Reported measurements

According to lab measurements, SiC (ceramic, sintered, 0.5 kg load, 298 K) has a Vickers hardness of 2500 kgf/mm².

According to lab measurements, K2Si2O5 (amorphous, glass, 200 g load) has a Vickers hardness of 330 kgf/mm².

According to lab measurements, Ni60Nb40 (amorphous) has a Vickers hardness of 882 kgf/mm².

According to lab measurements, CuMn6SiO12 (I41/acd, abswurmbachite, average, 25 g load, natural grains) has a Vickers hardness of 920 kgf/mm².

According to lab measurements, Rh0.537Ni0.463 (polycrystal, annealed at 1000 C, 33 wt% Ni) has a Vickers hardness of 195 kgf/mm².

According to lab measurements, Ta (polycrystal, arc-melted ingot, as cast, 1473 K) has a Vickers hardness of 21 kgf/mm².

In the laboratory, NiS (millerite, natural mineral, 100 g load, perpendicular to elongation) shows a Vickers hardness of 348 kgf/mm².

In the laboratory, As2S3 (orpiment, natural mineral, 100 g load) shows a Vickers hardness of 38 kgf/mm².

According to lab measurements, W (polycrystal, 100 g load, swaged and annealed) has a Vickers hardness of 392 kgf/mm².

In the laboratory, Mo2C (hcp metal sublattice) shows a Vickers hardness of 1480 kgf/mm².

In the laboratory, Pd0.70Au0.25Pt0.05 (before hydrogen cycling) shows a Vickers hardness of 100 kgf/mm².

According to lab measurements, C (Fd-3m, diamond, natural diamond, microhardness) has a Vickers hardness of 10000 kgf/mm².